Measured properties

## Sn2P2S6 (at 632.8 nm, middle principal value, 298 K)
Measured results
refractive index: 3

## Ca2Al2SiO7 (at 589 nm, gehlenite, along c, 298 K)
Measured results
refractive index: 1.7

## Li2S2O6(H2O)2 (at 589 nm, greatest principal value, 298 K)
Measured results
refractive index: 1.6

## Mg(UO2)2(AsO4)2(H2O)10 (P42/n, at 589 nm, novacekite II, synthetic, biaxial, least principal value)
Measured results
refractive index: 1.6

## TiO2 (pigment, visible light)
Measured results
refractive index: 2.7

## SnTe (at 632.8 nm)
Measured results
refractive index: 3.3

## Sb (film, at 1000 nm, evaporated)
Measured results
refractive index: 3.4

## Rh(NH3)3(NO2)3 (at 589 nm, least principal value)
Measured results
refractive index: 1.7

## SiO2 (at 198413 nm, quartz, in the basal plane, 298 K)
Measured results
refractive index: 2.1

## PbS (at 488 nm, 298 K)
Measured results
refractive index: 4.3

## Pt (film, at 550 nm, indicative, varies with preparation)
Measured results
refractive index: 2.1

## SiO2 (at 656.3 nm, quartz, relative to air, along c, 291 K)
Measured results
refractive index: 1.6

## SrS2O6(H2O)4 (at 656 nm, hexagonal, relative to air, in the basal plane)
Measured results
refractive index: 1.5

## NiSi (film, at 619.9 nm, polycrystalline film)
Measured results
refractive index: 2.6

## PbO2 (P42/mnm, at 589 nm, rutile, in the basal plane)
Measured results
refractive index: 2.4

## ZnGeP2 (at 5300 nm, in the basal plane, 293 K)
Measured results
refractive index: 3.1

## BeO (at 589 nm, bromellite (β, hexagonal), along c)
Measured results
refractive index: 1.7

## C (Fd-3m, at 1064 nm, diamond)
Measured results
refractive index: 2.4

## KI (at 313 nm)
Measured results
refractive index: 1.8

## Sr2B11O16(OH)5(H2O) (at 589 nm, veatchite, single value for biaxial crystal)
Measured results
refractive index: 1.6

## LiF (at 157.6 nm, 293 K)
Measured results
refractive index: 1.5

## MoSe2 (P63/mmc, at 750 nm, 2H)
Measured results
refractive index: 4.8

## Pb3U8O27(H2O)10 (Pban, at 589 nm, masuyite, greatest principal value)
Measured results
refractive index: 1.9

## KBF4 (at 589 nm, orthorhombic, middle principal value, 298 K)
Measured results
refractive index: 1.3

## SiO2 (amorphous, film, thermal oxide grown at 900 C)
Measured results
refractive index: 1.5

## BaSe (at 589 nm, cubic, 298 K)
Measured results
refractive index: 2.3

## CaMn2O4 (Pbcm, at 589 nm, marokite, approximate value, least principal value)
Measured results
refractive index: 2.1

## CaTiSiO5 (average index, visible light)
Measured results
refractive index: 1.9

## CaNd2(SiO4)2 (at 589 nm, least principal value)
Measured results
refractive index: 1.9

## SiO2 (at 589 nm, quartz, spot reading, 298 K)
Measured results
refractive index: 1.5

## SiO2 (amorphous, at 589 nm, fused quartz)
Measured results
refractive index: 1.5

## Na3PO4(H2O)12 (P-3c1, at 589 nm, along c)
Measured results
refractive index: 1.5